{"formula": "CrSbO4 (P42/mnm, rutile type)", "source": "measured", "unit cell": "a = 4.577 Å, c = 3.042 Å"}
{"formula": "Ba(In0.5Ta0.5)O3 (Fm-3m, (NH4)3FeF6 type ordered perovskite)", "source": "measured", "unit cell": "a = 8.28 Å"}
{"formula": "UOTe (P4/nmm, PbFCl type)", "source": "measured", "unit cell": "a = 4.012 Å, c = 7.501 Å"}
{"formula": "Ca3Al2N4 (monoclinic, first polymorph)", "source": "measured", "unit cell": "b = 5.802 Å, c = 9.563 Å"}